Experimental results

- AlSb (F-43m, zincblende, 300 K): elastic constant C12 (measured) 44.25 GPa
- LiF (298 K): elastic constant C12 (measured) 46.32 GPa
- NaCl (290 K): elastic constant C12 (measured) 12.58 GPa
- KAl(SeO4)2(H2O)12 (alum): elastic constant C12 (measured) 9.7 GPa